Reported measurements

| formula | refractive index, measured |
|---|---|
| AlAs (near band-gap wavelength) | 3.18 |
| MgAlBO4 (at 589 nm, sinhalite, middle principal value) | 1.6969 |
| SrCl2(H2O)6 (at 589 nm, middle principal value) | 1.5356 |
| MgSO4(H2O)5 (P-1, at 589 nm, pentahydrite, middle principal value) | 1.492 |
| Pu2(SO4)3(H2O)5 (at 589 nm, least principal value) | 1.598 |
| Au (at 632.8 nm) | 0.19425 |
| Cd3(SO4)3(H2O)8 (at 589 nm, monoclinic, single value listed) | 1.565 |
| (NH4)2Cu(SO4)2(H2O)6 (at 589 nm, least principal value, 298 K) | 1.491 |
| CdS (film, near-IR) | 2.3 |
| AlSb (film, at 1000 nm) | 3.4 |
| RbAlSi3O8 (at 589 nm, greatest principal value) | 1.529 |
| Sb2O3 (powder, pigment, single average value) | 2.09 |